Task: give the experimental result for Nb (1073 K).
Answer: linear thermal expansion coefficient 9 10⁻⁶/K

Q: What linear thermal expansion coefficient has been measured for Ge?
A: 5.57 10⁻⁶/K.

Q: What linear thermal expansion coefficient has been measured for HfO2 (monoclinic, 99.1% purity, 0.8% ZrO2, along a, 1073 to 1473 K)?
A: 10.2 10⁻⁶/K.

Task: give the experimental result for UO2 (Fm-3m, fluorite, 298 to 1773 K).
Answer: linear thermal expansion coefficient 11.3 10⁻⁶/K

Task: give the experimental result for PbSe (473 K).
Answer: linear thermal expansion coefficient 18.94 10⁻⁶/K

Q: What linear thermal expansion coefficient has been measured for HfO2 (293 to 1273 K)?
A: 5.8 10⁻⁶/K.

Q: What linear thermal expansion coefficient has been measured for ScC (293 to 1373 K)?
A: 11.4 10⁻⁶/K.

Task: give the experimental result for ZnS (hexagonal, 300 K).
Answer: linear thermal expansion coefficient 6.1 10⁻⁶/K

Q: What linear thermal expansion coefficient has been measured for SrF2 (80 K)?
A: 6 10⁻⁶/K.

Task: give the experimental result for Zn (293 K).
Answer: linear thermal expansion coefficient 35.8 10⁻⁶/K

Task: give the experimental result for ZrSiO4 (I41/amd, zircon, in the basal plane, 313 K).
Answer: linear thermal expansion coefficient 2.33 10⁻⁶/K

Q: What linear thermal expansion coefficient has been measured for TiO2 (powder, 323 to 723 K)?
A: 8.4 10⁻⁶/K.